Reported measurements

As measured, GaAs (shallow acceptor, for Si, 5 K) is found to have a defect level above the valence band of 34.5 meV.

GaP (acceptor, P site, for C, 2 K) was studied experimentally, and its defect level above the valence band equals 54.3 meV.

GaP (acceptor, for Mg) was studied experimentally, and its defect level above the valence band equals 59.9 meV.

As measured, Si (acceptor, neutral, ground state, for B) is found to have a defect level above the valence band of 45 meV.

ZnSe (shallow acceptor, Zn site, for Li) was studied experimentally, and its defect level above the valence band equals 115 meV.

CuGaSe2 (acceptor, annealed under Se, for Se interstitial) was studied experimentally, and its defect level above the valence band equals 95 meV.

Si (acceptor, for In) was studied experimentally, and its defect level above the valence band equals 155.4 meV.

GaAs (double acceptor, negative state (-/2-), As site, tentative attribution, for Ga antisite) was studied experimentally, and its defect level above the valence band equals 203 meV.